Experimental results

## SrC2 (tetragonal)
Measured results
unit cell: a = 5.822 Å, c = 6.693 Å

## Er2(OH)5NO3(H2O)1.5 (powder, monoclinic, approximate value)
Measured results
unit cell: a = 7.1 Å, b = 12.7 Å, c = 18.8 Å